compound	unit cell (experimental)
Co2MnSi (Fm-3m, L2_1)	a = 5.66 Å
CoGa5U (P4/mmm, HoCoGa5 type)	a = 4.24 Å, c = 6.73 Å
SrLaNdTiCrAlO9 (perovskite, pseudocubic cell, orthorhombic)	a = 3.9 Å
Al9Mn2Si2 (α, cubic 1/1 approximant)	a = 12.68 Å
Na2HPO4(H2O)7	a = 10.43 Å, b = 11 Å, c = 9.25 Å
TiCo2O4 (Fd-3m, inverse spinel)	a = 8.46 Å
BaMo6S8 (triclinic, 10 K)	a = 6.57 Å, b = 6.69 Å, c = 6.65 Å
Pb2Sb2S5 (orthorhombic)	b = 4.04 Å
RuNb (Pm-3m, β austenite, B2, high-temperature phase)	a = 3.18 Å
Mg2SiO4 (olivine)	a = 10.2 Å, b = 5.99 Å, c = 4.76 Å
Mg0.25Mn0.75Fe2O4 (Fd-3m, spinel, quenched from 1673 K)	a = 8.48 Å
WC (hexagonal)	a = 2.9 Å, c = 2.8 Å
Fe3O4 (Fd-3m, inverse spinel, 1273 K)	a = 8.53 Å
LaGa2 (P6/mmm, AlB2 type (C32))	a = 4.33 Å, c = 4.41 Å
LuAlMnO4 (R-3m, (1,1)-type)	a = 3.42 Å, c = 25.02 Å
VC0.74 (basic B1 lattice constant, slowly annealed from 1620 K to 300 K)	a = 4.13 Å
Cs2Ti(O2)Cl4(H2O) (orthorhombic)	a = 14.65 Å, b = 14.28 Å, c = 10.29 Å
K2NaCoF6 (powder, cubic)	a = 8.22 Å
Cu3FeS8 (fukuchilite, pyrite group)	a = 5.58 Å
Cu2Se (orthorhombic, phase coexisting with AgCuSe in Ag0.4Cu1.6Se crystal, 523 K)	a = 4.15 Å, b = 7.05 Å, c = 20.67 Å
Yb2Ni17	a = 8.28 Å, c = 8.02 Å
RbUF6 (orthorhombic)	a = 5.82 Å, b = 11.89 Å, c = 8.03 Å
FeS2 (C18 type (marcasite))	a = 4.44 Å, b = 5.42 Å, c = 3.39 Å
Al(OH)3 (nordstrandite)	c = 10.2 Å